- AgI (β): bulk modulus (lab-measured) 24 GPa
- Y (275 K): bulk modulus (lab-measured) 41.3 GPa
- CoO (Fm-3m, rock salt, adiabatic, Hill average, 303 K): bulk modulus (lab-measured) 183.9 GPa
- GaAs (F-43m, zincblende): bulk modulus (lab-measured) 75 GPa
- C (Fd-3m, diamond): bulk modulus (lab-measured) 441.5 GPa
- Al2O3 (R-3c, ceramic, α, 99.9% pure, 3.96 g/cm3, grain size 1-6 um): bulk modulus (lab-measured) 227 GPa
- NaF (adiabatic): bulk modulus (lab-measured) 48.3 GPa
- BaTe (8-coordinate, high-pressure phase): bulk modulus (lab-measured) 27.5 GPa